formula	refractive index (lab-measured)
MgO (at 589 nm, periclase)	1.7